Laboratory data

- CaF2 (polycrystal, at 2058 nm): refractive index (lab-measured) 1.4